Values from experiment

## MoS2 (2H, for Mo-S)
Lab-measured results
bond length: 2.404 Å

## Ca4.5Si6O16(OH)(H2O)5 (normal 11 A tobermorite, MDO2 polytype, average over Ca-O polyhedra, refined structure, for Ca-O)
Lab-measured results
bond length: 2.476 Å

## Al (rounded value, for Al-Al)
Lab-measured results
bond length: 2.9 Å

## Rb2Pt(CN)4(FHF)0.26(H2O)1.7 (C2/c, for Pt-Pt, 298 K)
Lab-measured results
bond length: 2.89 Å

## YCl3(H2O)6 (P2/c, for Y-Cl)
Lab-measured results
bond length: 2.74 Å

## CaAlBO4 (Ccc2, mean distance in coordination polyhedron, for Al-O)
Lab-measured results
bond length: 1.74 Å

## SiO2 (P3121, α-quartz, longer of two Si-O distances, for Si-O)
Lab-measured results
bond length: 1.617 Å

## Zn3V2O8 (mean metal-anion distance, for Zn-O)
Lab-measured results
bond length: 2.112 Å